Nd0.5Ca0.5MnO3 (long in-plane bond, charge-ordered state, for Mn-O, along [-110], 10 K) | experimental | bond length 2 Å
CaC2 (tetragonal bicarbide, for C-C) | experimental | bond length 1.2 Å
MnCO3 (R-3c, calcite type, for C-O, 298 K) | experimental | bond length 1.3 Å
YMnO3 (hexagonal, apical Mn-O2, shortest, for Mn-O, 298 K) | experimental | bond length 1.9 Å
OsO2 (P42/mnm, rutile, for Os-O) | experimental | bond length 2 Å
RbMnFe(CN)6(H2O) (F-43m, high-temperature phase, for Mn-N) | experimental | bond length 2.2 Å
Nb6I11 (average, for Nb-I) | experimental | bond length 2.9 Å
K2SnCl6 (for K-Cl) | experimental | bond length 3.5 Å